Another example is diarsenic triselenide (As₂Se₃), with a band gap of 2.1 eV.

How wide is the band gap in Ga2.25As0.75Se2.25? It's approximately 1.7 eV.